{"formula": "MgO (polycrystal, 298 to 723 K)", "source": "experimental", "linear thermal expansion coefficient [10⁻⁶/K]": 12.8}